| formula | Knoop hardness [kgf/mm²], experimental |
|---|---|
| TiB2 (ceramic, HK0.1, density above 95%, 673 K) | 1800 |
| Si3N4 (ceramic, HK0.05 load, pressureless sintered) | 1840 |
| Cu (polycrystal, electrodeposited, pyrophosphate bath, fine-grained, 100 g load) | 92 |
| KBr | 7 |